| Crystal | Bandgap (eV) |
|---|---|
| GeZr3 | 0 |
| Li2ZnGeS4 | 4.07 |